Task: give the experimental result for Au77Mg23 (P63/mcm).
Answer: unit cell a = 14.927 Å, c = 9.441 Å

Q: What unit cell has been measured for KUF6 (orthorhombic)?
A: a = 5.61 Å, b = 11.46 Å, c = 7.96 Å.

Task: give the experimental result for CaMnFe(PO4)2(OH)(H2O)4 (manganosegelerite).
Answer: unit cell a = 14.89 Å, b = 18.79 Å

Task: give the experimental result for TiO2 (brookite).
Answer: unit cell a = 9.18 Å, b = 5.45 Å

Task: give the experimental result for CaSnSi3O9(H2O)2 (stokesite).
Answer: unit cell a = 14.465 Å, b = 11.625 Å, c = 5.235 Å

Q: What unit cell has been measured for Ca(BH4)2 (powder, P-4 or P42nm, 305 K)?
A: a = 6.919 Å, c = 4.347 Å.

Q: What unit cell has been measured for Np (α)?
A: a = 4.721 Å, b = 4.888 Å, c = 6.661 Å.

Q: What unit cell has been measured for CrIBr2?
A: a = 6.52 Å, c = 19.14 Å.

Q: What unit cell has been measured for Sn2P2S6 (monoclinic, second modification)?
A: b = 7.488 Å.

Q: What unit cell has been measured for SrMoO3 (Pm-3m)?
A: a = 3.974 Å.

Task: give the experimental result for Ca0.93Na0.07Al1.93Si2.07O8 (anorthite, natural lunar plagioclase, An93.4 Ab6.4 Or0.2, triclinic).
Answer: unit cell a = 8.18 Å, b = 12.87 Å, c = 14.19 Å

Task: give the experimental result for LiSbF6 (R-3, rhombohedral).
Answer: unit cell a = 5.18 Å, c = 13.6 Å

Task: give the experimental result for Cu2Pb7(SO4)4(SiO4)2(OH)2 (wherryite).
Answer: unit cell c = 9.17 Å

Task: give the experimental result for Cs3Sb (Fm-3m, cubic).
Answer: unit cell a = 9.14 Å

Q: What unit cell has been measured for Yb2Ni15B9 (298 K)?
A: c = 11.232 Å.

Q: What unit cell has been measured for Al(UO2)2(VO4)2(OH)(H2O)11 (vanuralite)?
A: a = 10.55 Å, b = 8.44 Å, c = 24.52 Å.